- InSb (n-type, band-edge mass, average of four samples, corrected for nonparabolicity, 4.2 K): electron mass (experimental) 0.014 m_e
- SiC (α, 4 K): electron mass (experimental) 0.6 m_e
- PbSe (Fm-3m, rock salt, L valley, longitudinal, 4.2 K): electron mass (experimental) 0.07 m_e
- GaN (4 K): electron mass (experimental) 0.19 m_e
- GaAs (Γ valley, isotropic band-edge mass): electron mass (experimental) 0.067 m_e
- Mg2Sn (Fm-3m, transverse): electron mass (experimental) 0.3 m_e
- Si (band curvature mass, one valley, longitudinal, 298 K): electron mass (experimental) 0.9 m_e
- SrO (600 to 700 K): electron mass (experimental) 0.54 m_e
- Ge (density-of-states, 4 K): electron mass (experimental) 0.55 m_e
- GaP (zincblende, transverse): electron mass (experimental) 0.25 m_e
- AlSb ((100) minimum): electron mass (experimental) 0.33 m_e
- Ge (conductivity (motion) effective mass): electron mass (experimental) 0.12 m_e
- Bi2Se3: electron mass (experimental) 0.15 m_e
- InP (Gamma valley): electron mass (experimental) 0.08 m_e
- CuInSe2 (I-42d, chalcopyrite, 4 K): electron mass (experimental) 0.08 m_e
- SnO2 (along c): electron mass (experimental) 0.23 m_e
- Ge (longitudinal, 4 K): electron mass (experimental) 1.6 m_e
- GaAs (band edge): electron mass (experimental) 0.07 m_e
- HgSe: electron mass (experimental) 0.045 m_e
- Hg0.85Cd0.15Te (2.4e+18 carriers per cm³, at Fermi level, degenerate n-type, 4 K): electron mass (experimental) 0.047 m_e
- Ge (9.5e+17 carriers per cm³, n-type, Sb-doped, cyclotron mass at Fermi level, transverse, 1.6 to 35 K): electron mass (experimental) 0.077 m_e
- Ga0.18In0.82As (n-type, n = 1e18 to 1e19 cm-3, 300 K): electron mass (experimental) 0.031 m_e
- Ag2O (Pn-3m): electron mass (experimental) 0.7 m_e
- CdS (P63mc, wurtzite, 298 K): electron mass (experimental) 0.18 m_e